Laboratory data

composition	formation enthalpy (lab-measured) [kJ/mol]
Hg2I2 (yellow, 298.16 K)	-121
AlCl3(H2O)6 (chloraluminite, 298.15 K)	-2691.6
TiH2 (298 K)	-144
ThP (relative to white phosphorus, 298 K)	-361.3
SeO2 (weighted mean of three determinations, 298.15 K)	-225.39
TaN (hexagonal, 298 K)	-243.3
Al0.3Fe0.7 (β', 298 K)	-15.73
Al2S3 (α (hexagonal), 298.15 K)	-651.03
PbO (P4/nmm, litharge, tetragonal, B10 type, 298 K)	-219.2
CaNb2O6 (298 K)	-2675.2
TiBr3 (298 K)	-546.4
Rb2Np2O7 (298.15 K)	-2914
CdSO4 (orthorhombic, 298 K)	-933
CuO (298 K)	-155.2
HgSO4 (orthorhombic, 298 K)	-704.2
TaCl3 (298 K)	-553.5
TiN (298 K)	-332.2
BaHAsO4(H2O) (298 K)	-1722
Cu3BiS3 (298 K)	-209.9
Cr2O3 (Cr2O3 type, 298 K)	-1130
K2Np2O7 (298.15 K)	-2932
Cu2Mg (298 K)	-33.55
LiH (7Li isotope, 298 K)	-90.64
KCl (Fm-3m, sylvite, 298 K)	-436.5